Values from experiment

| formula | linear thermal expansion coefficient [10⁻⁶/K], lab-measured |
|---|---|
| AlN (ceramic, 95% purity, zero open porosity, 313 to 1273 K) | 5.7 |
| Ca2Al2FeSi3O12(OH) (epidote, tensor component alpha22, along b, 298 K) | 8.62 |
| Be (I-70H grade, 243 to 343 K) | 11.3 |
| Y (100 K) | 6.6 |
| Co (293 to 573 K) | 13.6 |
| Gd2Fe14B (paramagnetic, above Curie temperature, along a) | 13.4 |
| NiSbS (ullmannite, 313 K) | 11.12 |
| ZrO2 (300 to 873 K) | 8.4 |
| In (in the basal plane, 4 K) | 0.7 |
| Pt0.91W0.09 (8.5 wt% W alloy) | 9 |
| CoFe2O4 (spinel, 298 to 1073 K) | 11.8 |
| La3Ga5.5Nb0.5O14 (langanite, along a) | 6.67 |